Q: What elastic constant C11 has been measured for W (Im-3m, bcc, adiabatic, 300 K)?
A: 523 GPa.

Q: What elastic constant C11 has been measured for Co (P63/mmc, hcp, 73 K)?
A: 307 GPa.

Task: give the experimental result for MgAl2O4 (cubic).
Answer: elastic constant C11 279 GPa

Task: give the experimental result for ZnS (cubic (c-ZnS)).
Answer: elastic constant C11 102 GPa

Task: give the experimental result for Mg2SiO4 (forsterite (olivine)).
Answer: elastic constant C11 329.1 GPa

Q: What elastic constant C11 has been measured for Ag?
A: 132 GPa.

Task: give the experimental result for CaMgSi2O6 (diopside).
Answer: elastic constant C11 200 GPa

Q: What elastic constant C11 has been measured for ZnO (zincite, 298 K)?
A: 209 GPa.